| compound | electron mobility [cm²/(V s)], lab-measured |
|---|---|
| GaP (F-43m, 77 K) | 500 |
| InP (F-43m, zincblende, 298 K) | 6460 |
| PbS (cubic, 298 K) | 600 |
| Li (Hall, 298 K) | 17.8 |
| Pb0.848Ag0.002Sn0.15Se (Fm-3m, 5.2e+19 carriers per cm³, rock-salt, n-type, Sb-doped, Ag counter-doped, Hall, 298 K) | 278 |
| CoSb3 (Im-3, 1e+18 carriers per cm³, skutterudite, n-type, 298 K) | 175 |
| GaAs (film, 4.8e+15 carriers per cm³, 2.4 um thick layer, Hall, 70 K) | 19940 |
| GaAs (2.3e+17 carriers per cm³, n-type, neutron-transmutation doped, compensated, annealed 830 C, Hall, 298 K) | 3631 |
| ZnO (film, 9.1e+17 carriers per cm³, n-type, grown at 15 mTorr oxygen on sapphire, Hall, 80 K) | 6.14 |
| GaP0.75As0.25 (2.1e+18 carriers per cm³, Te doped, 125 K) | 140 |
| Ag2Se (β, 292 K) | 2000 |
| ZnIn2Se4 (I-4, n-type, rough guide value, 298 K) | 35 |
| GaN (film, 8e+17 carriers per cm³, undoped, n-type, before hydrogen plasma treatment) | 250 |
| ZnO (P63mc, film, 6.3e+20 carriers per cm³, wurtzite, Al-doped, reactively sputtered at 300 C on glass, Hall) | 25 |
| CuInSe2 (I-42d, chalcopyrite, preliminary measurement) | 300 |
| Si (1e+17 carriers per cm³, n-type, bulk, Sb-doped, approximate, 300 K) | 700 |